formula	gap (negative if inverted) (experimental) [meV]
HgTe (79 K)	-263